Values from experiment

In the laboratory, RbHSO4 (along b, 298 K) shows a static permittivity of 8.